Laboratory data

By experiment, one obtains for U (α, 298 K) a thermal conductivity of 25 W/(m K).
Measurements on Se (amorphous, 298 K) yield a thermal conductivity of 0.51 W/(m K).
By experiment, one obtains for Al2O3 (1 MeV electron-irradiated to 1e17/cm2, boundary scattering limit, 0.32 cm diameter rod, 1 K) a thermal conductivity of 2.3 W/(m K).
By experiment, one obtains for Ti (commercially pure metal, 293 K) a thermal conductivity of 22 W/(m K).
By experiment, one obtains for Ag (99.9% Ag, 298 K) a thermal conductivity of 411 W/(m K).
Measurements on Gd3Sc2Ga3O12 (Ia-3d, garnet, undoped, 298 K) yield a thermal conductivity of 5.8 W/(m K).
Measurements on K (solid at the melting point) yield a thermal conductivity of 98.5 W/(m K).
By experiment, one obtains for Ce (Fm-3m, γ, 298 K) a thermal conductivity of 11.3 W/(m K).
By experiment, one obtains for BeO (ceramic, 99.5% BeO, 300 K) a thermal conductivity of 250 W/(m K).
By experiment, one obtains for Tl2SnTe5 (total, approximate) a thermal conductivity of 0.5 W/(m K).
By experiment, one obtains for AlN (typical value, not pure single crystal) a thermal conductivity of 200 W/(m K).
Measurements on HgSe (2.1e+17 carriers per cm³, n-type, carriers at 4.2 K, 150 K) yield a thermal conductivity of 4.4 W/(m K).
By experiment, one obtains for Be3Al2Si6O18 (beryl, natural aquamarine, along a, 366 K) a thermal conductivity of 4.36 W/(m K).
By experiment, one obtains for Se (amorphous, 150 K) a thermal conductivity of 0.2 W/(m K).
By experiment, one obtains for Ni (Fm-3m, fcc, 573 K) a thermal conductivity of 63.6 W/(m K).
Measurements on Mo (99.84% pure, 373 K) yield a thermal conductivity of 137.23 W/(m K).
Measurements on BAs (F-43m, zincblende) yield a thermal conductivity of 1000 W/(m K).
By experiment, one obtains for NbBe12 (1755 K) a thermal conductivity of 32.8 W/(m K).
Measurements on Fe (473 K) yield a thermal conductivity of 57.7 W/(m K).
Measurements on AgI (F-43m, sphalerite, 300 K) yield a thermal conductivity of 0.4 W/(m K).
By experiment, one obtains for SrRuO3 (perovskite, 1200 K) a thermal conductivity of 5.3 W/(m K).
By experiment, one obtains for Yb0.05Y0.95AlO3 (along c, 298 K) a thermal conductivity of 7.6 W/(m K).
Measurements on AlN (P63mc, ceramic, wurtzite, hot-pressed ceramic) yield a thermal conductivity of 74 W/(m K).
Measurements on Be (673 K) yield a thermal conductivity of 118 W/(m K).
By experiment, one obtains for Ag (Fm-3m, fcc, 273 K) a thermal conductivity of 418.7 W/(m K).
By experiment, one obtains for TiN (1073 K) a thermal conductivity of 26.7 W/(m K).
By experiment, one obtains for Zr (300 K) a thermal conductivity of 21.2 W/(m K).
Measurements on SiC (ceramic, pressureless sintered) yield a thermal conductivity of 65.4 W/(m K).
Measurements on Si3N4 (reinforcement particles) yield a thermal conductivity of 28 W/(m K).
By experiment, one obtains for SiO2 (α-quartz, in the basal plane, 293 K) a thermal conductivity of 6.2 W/(m K).
Measurements on C (graphite, in the basal plane, 293 K) yield a thermal conductivity of 400 W/(m K).
By experiment, one obtains for Sn24P19.3Br8 (Pm-3n, type-I clathrate, 140 K) a thermal conductivity of 1.75 W/(m K).